Experiment gives PuMo6Se8 (R-3, rhombohedral, hexagonal axes) a unit cell of a = 9.48 Å, c = 11.91 Å.

Experiments find that Fe (Im-3m, bcc, zero-pressure value of pressure fit, 296 K) has a unit cell of a = 2.866 Å.

Experiment gives Ca10(PO4)6(OH)2 (apatite) a unit cell of a = 9.418 Å.

Experiment gives Al9Mn3Si (P63/mmc, E9c, Al10Mn3 type) a unit cell of c = 7.72 Å.

Experiments find that WRe3 (I-43m, α-Mn type) has a unit cell of a = 9.596 Å.

Experiment gives GeSe2 (layered, α-GeS2 type) a unit cell of a = 7.017 Å, b = 16.797 Å, c = 11.832 Å.

Experiment gives ZnTe (film, 3e+19 carriers per cm³, N-doped p-type epitaxial film, in-plane, along [100]) a unit cell of a = 6.094 Å.

Experiments find that Ni3Ta (polycrystal, monoclinic, phase within multiphase Ni-Al-Ta alloy, dissolves about 2-3 at.% Al) has a unit cell of c = 25.309 Å.

Experiment gives AlN (hcp) a unit cell of a = 3.114 Å, c = 4.985 Å.

Experiments find that KNa2 (P63/mmc, C14 Laves (MgZn2 type)) has a unit cell of a = 7.5 Å, c = 12.31 Å.

Experiments find that C (P63/mmc, hexagonal diamond) has a unit cell of a = 2.51 Å.

Experiment gives Cd2Nb2O7 (Fd-3m, pyrochlore) a unit cell of a = 10.372 Å.